| composition | magnetic anisotropy constant [MJ/m³], experimental |
|---|---|
| Mn0.98Fe1.86O4 (cubic ferrite, 293 K) | -0.0033 |
| MnFe2O4 (82 K) | -0.023 |
| Co (P63/mmc, hcp, 300 K) | 0.53 |
| Fe0.1Ni0.9 (K1; composition in %, 473 K) | -0.0002 |